Values from experiment

Na8Al8Si16O48(H2O)24 (P63/mmc, gmelinite) | experimental | density 2.03 g/cm³